Laboratory data

SnO (O 1s, for O) by measurement -> core-level binding energy 529.8 eV
H0.5(Li(H2O)4)2.5(Ni(H2O)4)0.5Ce(H2O)3(CeMo12O42)(H2O)3 (Ni2+, for Ni) by measurement -> core-level binding energy 855.1 eV
Sr (L2 (2p1/2), for Sr) by measurement -> core-level binding energy 2007 eV
TiOF2 (film, Ti 2p, deconvoluted peak, surface layer on fluorinated TiAl particles, C 1s at 284.8 eV, for Ti) by measurement -> core-level binding energy 460.5 eV
Al2O3 (film, 2p, surface oxide on untreated Al foil, calibrated to metallic Al 2p at 72.70 eV, for Al) by measurement -> core-level binding energy 75.85 eV
Cu3AsS4 (Pmn21, enargite, Cu 2p3/2, natural mineral surface, for Cu) by measurement -> core-level binding energy 932.2 eV
K2GeF6 (F 1s, for F) by measurement -> core-level binding energy 685.4 eV
K (3s, for K) by measurement -> core-level binding energy 35 eV
Cu (2s, for Cu) by measurement -> core-level binding energy 1096.4 eV
Zn4Si2O7(OH)2(H2O) (hemimorphite, 2p3/2, for Zn) by measurement -> core-level binding energy 1022 eV
LiOH (Li 1s, for Li) by measurement -> core-level binding energy 55.3 eV
TiO2 (1s, C 1s = 284.6 eV reference, for O) by measurement -> core-level binding energy 529.7 eV